Reported measurements

compound, source, Young's modulus [GPa]
Pu (298 K), measured, 99
Zr (hcp), measured, 96
"Ru (P63/mmc, hcp)", measured, 485
W, measured, 382
Th (298 K), measured, 73.1
Cd, measured, 52.47
Ta4AlC3 (β), measured, 324
"Ge ((100) face, in-plane modulus, from elastic compliances, along [100])", measured, 103
"Si ((100) face, undoped, indentation on (100))", measured, 165
"ZnS (ceramic, Irtran 2, hot-pressed)", measured, 96.46
Ti (annealed), measured, 110
"C (Fd-3m, diamond)", measured, 1100
"Fe0.9915Co0.0085 (minor C, Si, Mn, 0.27% Ni impurities, 298 K)", measured, 214.77
"Au (polycrystal, 17.5 um diameter wire, fully recrystallized, average of scattered unloading values)", measured, 64
"BaTiO3 (ceramic, poled ceramic, density 5.5 g/cm3)", measured, 110
"Ta4AlC3 (β, 413 MAX phase)", measured, 324